Values from experiment

## V2O5 (film)
Measured results
unit cell: c = 3.55 Å

## Er4Ni3Si (CrB type)
Measured results
unit cell: a = 3.735 Å, b = 10.2 Å, c = 4.082 Å

## BaRuO3 (hexagonal)
Measured results
unit cell: c = 21.54 Å

## KH2AsO4 (tetragonal, 291 K)
Measured results
unit cell: a = 7.627 Å, c = 7.162 Å

## Pb5(AsO4)3F (P63/m, powder, apatite)
Measured results
unit cell: a = 10.07 Å, c = 7.42 Å

## Sr2LaF7 (Fm-3m, fluorite type (C1), solid solution 66SrF2-33LaF3)
Measured results
unit cell: a = 5.85 Å

## RbYO2 (R-3m, α-NaFeO2 type)
Measured results
unit cell: a = 3.48 Å, c = 19.5 Å

## ThB6 (Pm-3m, CaB6 type, 1901 K)
Measured results
unit cell: a = 4.168 Å

## GaTe (β, hexagonal)
Measured results
unit cell: a = 4.06 Å, c = 16.96 Å

## HgBa2Ca2Cu3O8 (P4/mmm, Hg-1223)
Measured results
unit cell: c = 15.818 Å

## Cs6GaSb3 (monoclinic)
Measured results
unit cell: a = 10.858 Å, b = 6.49 Å, c = 12.729 Å

## PuC (Fm-3m, NaCl type)
Measured results
unit cell: a = 4.989 Å